GaP (F-43m, zincblende, approximate, doping below 1e15 cm-3, 300 K) | experimental | hole mobility 150 cm²/(V s)
In0.53Ga0.47As (film, 2e+19 carriers per cm³, p-type, Mg-doped LPE epilayer, 300 K) | experimental | hole mobility 140 cm²/(V s)
FeO (wüstite, approximate, high temperature (about 900-1200 C), nonstoichiometric, hopping) | experimental | hole mobility 0.2 cm²/(V s)
In0.84Ga0.16As0.34P0.66 (film, 2.3e+16 carriers per cm³, p-type, Zn-doped, LPE on InP) | experimental | hole mobility 71 cm²/(V s)
Si (purest material, drift, 300 K) | experimental | hole mobility 450 cm²/(V s)
Pb0.98Na0.02Te(MgTe)0.04 (1e+20 carriers per cm³, p-type, Hall, 298 K) | experimental | hole mobility 91 cm²/(V s)
InP (doping 1e16 cm-3, 300 K) | experimental | hole mobility 150 cm²/(V s)
TlInS2 | experimental | hole mobility 170 cm²/(V s)
Te (heavy holes, 300 K) | experimental | hole mobility 700 cm²/(V s)
SiC (P63mc, 4e+14 carriers per cm³, 6H, p-type, boron-doped, before irradiation, 298 K) | experimental | hole mobility 54 cm²/(V s)
PbTe (film, 1.4e+18 carriers per cm³, p-type, Ag-doped epitaxial layer, Hall, 77 K) | experimental | hole mobility 9000 cm²/(V s)
InAs (F-43m, zinc blende, intrinsic or lightly doped, 300 K) | experimental | hole mobility 460 cm²/(V s)
BP (cubic, 300 K) | experimental | hole mobility 300 cm²/(V s)
AlN (P63mc, wurtzite, low doping, 298 K) | experimental | hole mobility 14 cm²/(V s)
ZnSe (1e+17 carriers per cm³, cubic, p-type layer, P-ion implanted and annealed, Hall, 298 K) | experimental | hole mobility 6 cm²/(V s)
ZnO (film, 2.2e+16 carriers per cm³, p-type, N-doped) | experimental | hole mobility 0.82 cm²/(V s)
GaN (film, 2.8e+17 carriers per cm³, p-type, Mg and Si codoped, on sapphire, 298 K) | experimental | hole mobility 6.5 cm²/(V s)
SiC | experimental | hole mobility 10 cm²/(V s)
Si (film, 3.3e+20 carriers per cm³, polycrystalline, heavily boron-doped p-type, CVD at 550 C, Hall) | experimental | hole mobility 7.1 cm²/(V s)
CuInSe2 (5.8e+16 carriers per cm³, p-type, Cu:In:Se = 22.91:27.07:50.02) | experimental | hole mobility 4 cm²/(V s)
GaAs (lattice mobility) | experimental | hole mobility 400 cm²/(V s)
Pb0.8Sn0.2Te (6.2e+19 carriers per cm³, p-type, undoped, Hall, 77 K) | experimental | hole mobility 400 cm²/(V s)
Xe (solid, near triple point) | experimental | hole mobility 0.018 cm²/(V s)
Si (lightly doped, approximate, read from a graph, 298 K) | experimental | hole mobility 500 cm²/(V s)